Reported measurements

Researchers measured AlN (ceramic, hot pressed) and found that its Knoop hardness is 13.5 GPa.
Researchers measured SiC (ceramic, HK4, armor grade SiC-N, mixed 6H, 15R, 3C polytypes) and found that its Knoop hardness is 18.6 GPa.
Researchers measured C (Fd-3m, (111) face, diamond, Australian diamond, along [1-10]) and found that its Knoop hardness is 75.5 GPa.
When C (Fd-3m, (001) face, diamond, type II, 1 kg load, along [110], 298 K) is measured, the Knoop hardness is 89 GPa.
When Ge (Fd-3m, diamond) is measured, the Knoop hardness is 9.9 GPa.
When SiC (ceramic, load 0.98 N, hot pressed, grade SiC-B) is measured, the Knoop hardness is 24 GPa.
Researchers measured ZnS (CVD material) and found that its Knoop hardness is 2.5 GPa.
Researchers measured SiC (ceramic, hot pressed 2200 C with 1.25 wt% AlN additive, mostly 6H) and found that its Knoop hardness is 20.1 GPa.
When LaB6 (polycrystal, load 980 mN) is measured, the Knoop hardness is 20.79 GPa.
Researchers measured ZrN (cubic) and found that its Knoop hardness is 14.7 GPa.
Researchers measured Si3N4 (load 0.05 kgf) and found that its Knoop hardness is 17 GPa.
Researchers measured B4C (ceramic, 4 kg load, indents spalled) and found that its Knoop hardness is 18.9 GPa.
When TiB2 (hexagonal, load 0.1 kgf) is measured, the Knoop hardness is 27 GPa.
When C (Fd-3m, (001) face, diamond, type II, along [100], 298 K) is measured, the Knoop hardness is 103 GPa.
Researchers measured InSb and found that its Knoop hardness is 2.2 GPa.
When Al2O3 (R-3c, α) is measured, the Knoop hardness is 20.6 GPa.
When SiC (ceramic, 2 kg load, commercial armor ceramic, density 3.22 g/cm3) is measured, the Knoop hardness is 18.7 GPa.
Researchers measured SiC (ceramic, 1000 g load, mixed 4H/6H, powder with 0.38 wt% O) and found that its Knoop hardness is 21.53 GPa.
When SiC ((0001) face, α, 100 gf load) is measured, the Knoop hardness is 29.5 GPa.
Researchers measured MnO (Fm-3m, NaCl structure, maximum over indenter orientations and crystal faces) and found that its Knoop hardness is 2.87 GPa.
Researchers measured C (Fd-3m, (100) face, diamond) and found that its Knoop hardness is 103 GPa.
Researchers measured Al2O3 (ceramic, 99% alumina, density 3.89 g/cm3) and found that its Knoop hardness is 19.6 GPa.
Researchers measured B4C (100 g load) and found that its Knoop hardness is 27 GPa.
When GdB6 (polycrystal, load 980 mN) is measured, the Knoop hardness is 18.73 GPa.